Laboratory data

[experimental] B (enthalpy of formation of gaseous atoms at 298 K, 298 K): cohesive energy = 135 kcal/mol
[experimental] Si (heat of atomisation): cohesive energy = 108 kcal/mol
[experimental] Ho (heat of vaporization at 0 K, 0 K): cohesive energy = 72 kcal/mol
[experimental] AlAs (atomization energy per formula unit): cohesive energy = 178 kcal/mol
[experimental] Cs (sublimation enthalpy to monatomic gas at 298 K, 298 K): cohesive energy = 19 kcal/mol
[experimental] B (sublimation enthalpy to monatomic gas, 298.15 K): cohesive energy = 133 kcal/mol
[experimental] CsF: cohesive energy = 172 kcal/mol
[experimental] Na (heat of vaporisation of the crystal): cohesive energy = 26 kcal/mol
[experimental] Sn (Fd-3m, grey): cohesive energy = 71 kcal/mol
[experimental] Re (heat of atomization): cohesive energy = 186 kcal/mol
[experimental] Nb (heat of sublimation at 298 K, 298 K): cohesive energy = 175 kcal/mol
[experimental] Ga (A11, latent heat of sublimation): cohesive energy = 66 kcal/mol
[experimental] Pt: cohesive energy = 135 kcal/mol
[experimental] Mo (enthalpy of formation of gaseous atoms): cohesive energy = 157 kcal/mol
[experimental] Eu (heat of atomization at 298 K, 298 K): cohesive energy = 42 kcal/mol
[experimental] LiF (atomization enthalpy at 298.15 K, 298.15 K): cohesive energy = 204 kcal/mol